## Pt (extrapolated to the melting point, 2042 K)
Experimental results
mean surface energy: 2.28 J/m²

## Pt (crystal-vapour)
Experimental results
mean surface energy: 3 J/m²